Experimental results

Measurements on Rh7B3 (P63mc, Th7Fe3 type) yield a unit cell of a = 7.471 Å, c = 4.777 Å.
Measurements on Te (P3121, α (γSe type), 298 K) yield a unit cell of a = 4.457 Å, c = 5.926 Å.
Measurements on GaP (F-43m, zincblende, 300 K) yield a unit cell of a = 5.447 Å.
Measurements on V2Zr (P63/mmc, MgZn2 type (C14)) yield a unit cell of a = 5.28 Å, c = 8.65 Å.
Measurements on La6FeGe2S14 (hexagonal) yield a unit cell of a = 10.31 Å.
By experiment, one obtains for Nb4Co2N (Fd-3m, eta (filled Ti2Ni type)) a unit cell of a = 11.61 Å.
Measurements on Ti4Pb (P63/mmc, D0_19) yield a unit cell of a = 5.985 Å, c = 4.846 Å.
By experiment, one obtains for Ca3(PO4)2 (R3c, β-TCP) a unit cell of a = 10.435 Å, c = 37.403 Å.
By experiment, one obtains for Fe2.121Ca0.75Mn0.081Mg0.048Al2(SiO4)3 (Ia-3d, garnet (almandine), natural lunar grain) a unit cell of a = 11.624 Å.
Measurements on CuFeS2 (chalcopyrite) yield a unit cell of a = 5.281 Å, c = 10.401 Å.
Measurements on Cu2SiTe3 (cubic) yield a unit cell of a = 5.934 Å.
Measurements on Rb3Mn2F7 (powder, tetragonal, K3Mn2F7 type) yield a unit cell of a = 4.222 Å, c = 22.26 Å.